Researchers measured TaN (hexagonal, microhardness) and found that its Vickers hardness is 1300 kgf/mm².
When W (Im-3m, bcc, 300 g load) is measured, the Vickers hardness is 367 kgf/mm².
Researchers measured NH4Al(SO4)2(H2O)12 (literature value) and found that its Vickers hardness is 56 kgf/mm².
Researchers measured Cu (film, electroplated copper test block, 25 gf load) and found that its Vickers hardness is 113.3 kgf/mm².
Researchers measured Si3N4 (P31c, (100) face, α, HV 0.3) and found that its Vickers hardness is 3660 kgf/mm².
When Ti (unimplanted, 0.15 N load) is measured, the Vickers hardness is 230 kgf/mm².
Researchers measured Ag (1073 K) and found that its Vickers hardness is 5.6 kgf/mm².
Researchers measured ZrB2 (hexagonal) and found that its Vickers hardness is 2200 kgf/mm².
Researchers measured Ta (microhardness, crystal grown on tungsten) and found that its Vickers hardness is 131 kgf/mm².
When Rh (annealed) is measured, the Vickers hardness is 122 kgf/mm².
When Al2O3 (sapphire) is measured, the Vickers hardness is 2000 kgf/mm².
Researchers measured Mg (polycrystal, hot-extruded, 245 gf load, grain size 25.7 um) and found that its Vickers hardness is 54 kgf/mm².
Researchers measured Pt0.927Cu0.073 (quenched, disordered solid solution) and found that its Vickers hardness is 105 kgf/mm².
Researchers measured MgO (polycrystal) and found that its Vickers hardness is 660 kgf/mm².
When Fe80B20 (amorphous, 298 K) is measured, the Vickers hardness is 1080 kgf/mm².
When U (polycrystal, coarse-grained, as cast, 99.95% pure) is measured, the Vickers hardness is 187 kgf/mm².
Researchers measured TiC and found that its Vickers hardness is 2500 kgf/mm².
When TiO2 is measured, the Vickers hardness is 1150 kgf/mm².
When Ni (polycrystal, commercial purity) is measured, the Vickers hardness is 130 kgf/mm².
Researchers measured TiO2 (film, plasma-sprayed coating, 5.4% porosity, 0.05 kgf load) and found that its Vickers hardness is 962 kgf/mm².
Researchers measured SiC (ceramic, pressureless sintered, 3.2 g/cm3) and found that its Vickers hardness is 3600 kgf/mm².
When VC (50 g load) is measured, the Vickers hardness is 2850 kgf/mm².
When (Co0.855Nb0.145)90B10 (amorphous) is measured, the Vickers hardness is 900 kgf/mm².
Researchers measured Zn (polycrystal, annealed bulk) and found that its Vickers hardness is 20 kgf/mm².
Researchers measured AlN (ceramic, sintered) and found that its Vickers hardness is 1230 kgf/mm².
Researchers measured VC (microhardness, HV 0.05 load) and found that its Vickers hardness is 2900 kgf/mm².
Researchers measured NbC0.87 (film, 50 g load) and found that its Vickers hardness is 1930 kgf/mm².
When Mo0.9324Ir0.0676 (186 K) is measured, the Vickers hardness is 660 kgf/mm².
When BN (cubic) is measured, the Vickers hardness is 4700 kgf/mm².
Researchers measured Zr0.8Yb0.2O1.9 (Fm-3m, polycrystal, cubic fluorite, arc-melted, 50 g load, nominal composition) and found that its Vickers hardness is 1500 kgf/mm².
Researchers measured Cr and found that its Vickers hardness is 230 kgf/mm².
When TaC (HV0.2, 0.2 kgf load) is measured, the Vickers hardness is 1790 kgf/mm².